Laboratory data

Experiments find that NiFe2O4 has a unit cell of a = 8.339 Å. Experiments find that EuNbO3 (Pm-3m, cubic perovskite, doubled 2x2x2 cell, twice the primitive cubic constant) has a unit cell of a = 8.055 Å. Experiment gives Ba(Nd0.5Re0.5)O3 (Fm-3m, (NH4)3FeF6 type ordered perovskite) a unit cell of a = 8.51 Å. Experiment gives Fe3O4 (spinel) a unit cell of a = 8.394 Å. Experiment gives LiAlTiO4 (Fd-3m, spinel) a unit cell of a = 8.34 Å. Experiment gives Pb0.5Sr2.5YCu2O6.6 (P4/mmm, powder, oxygen content from refined site occupancy) a unit cell of a = 3.825 Å, c = 11.891 Å. Experiments find that Pb2P2O7 (low-temperature form) has a unit cell of a = 6.963 Å, b = 6.975 Å, c = 12.764 Å. Experiment gives Nb2O5 (H, α-monoclinic) a unit cell of b = 3.816 Å. Experiments find that CaZrSi3O9(H2O)3 (R32, calciohilairite) has a unit cell of a = 10.5 Å, c = 7.97 Å. Experiments find that KInSnSe4 (α, tetragonal) has a unit cell of a = 8.193 Å, c = 6.688 Å. Experiment gives Li2SO4 a unit cell of a = 8.241 Å, b = 4.953 Å, c = 8.474 Å. Experiments find that Cu25.58In12.96Ga14.1Se47.36 (I-42d, film, chalcopyrite, Se-deficient, vacuum annealed) has a unit cell of a = 5.694 Å, c = 11.312 Å. Experiments find that Li0.49CoO2 (R-3m, O3, electrochemically delithiated) has a unit cell of c = 14.42 Å. Experiment gives Bi0.37Sc0.37Pb0.63Ti0.63O3 (film, approximate, pseudocubic cell) a unit cell of a = 4.05 Å. Experiments find that Cu3Ge (ε1, orthorhombically distorted A3 type) has a unit cell of a = 2.645 Å, b = 4.553 Å, c = 4.202 Å. Experiments find that NdOF (cubic fluorite-like) has a unit cell of a = 5.595 Å. Experiment gives PuF3 (P-3c1, LaF3 type) a unit cell of a = 7.092 Å, c = 7.254 Å. Experiments find that CaRbP3O9 has a unit cell of a = 7.545 Å, b = 12.51 Å, c = 9.745 Å. Experiments find that Cu0.1Mg0.9Al2O4 (Fd-3m, spinel, quenched from 1173 K) has a unit cell of a = 8.084 Å. Experiments find that BeI2 (β', body-centred orthorhombic, phase formed at 290-370 C) has a unit cell of a = 18 Å, b = 16.69 Å, c = 11.43 Å. Experiment gives Sn (white tin) a unit cell of a = 5.83 Å, c = 3.18 Å. Experiment gives SnS2 (α) a unit cell of a = 3.62 Å, c = 5.85 Å. Experiment gives Be4Si2O7(OH)2 (bertrandite) a unit cell of a = 8.67 Å, b = 15.19 Å, c = 4.53 Å. Experiment gives PbBi4Se0.35Te6.65 (trigonal, annealed at 500 C and quenched) a unit cell of a = 4.392 Å, c = 23.89 Å.